Measured properties

Na2KSb (without Rb or Cs surface layer) | measured | electron affinity 1 eV
Cs3Sb (polycrystal, from three-step model fit, assuming no k conservation) | measured | electron affinity 0.45 eV
Na3Sb | measured | electron affinity 2.1 eV
ZnSe | measured | electron affinity 4.1 eV
PbS (300 K) | measured | electron affinity 4.6 eV
In2O3 | measured | electron affinity 4.5 eV
SnO2 (film, 20% Mg-doped, spin-coated) | measured | electron affinity 4.9 eV
ZnSnP2 (I-42d, chalcopyrite) | measured | electron affinity 4.25 eV
Kr (Fm-3m, fcc) | measured | electron affinity 0.3 eV
SiC (F-43m, 3C, 300 K) | measured | electron affinity 4.12 eV
Ga2O3 (C2/m, β) | measured | electron affinity 4 eV
Si (Fd-3m, diamond, 300 K) | measured | electron affinity 4.05 eV
Si0.8N0.2 (amorphous, film, hydrogenated) | measured | electron affinity 3.9 eV
SiO2 (amorphous, 298 K) | measured | electron affinity 0.9 eV
InSb | measured | electron affinity 4.72 eV
InSb (zincblende, 298 K) | measured | electron affinity 4.59 eV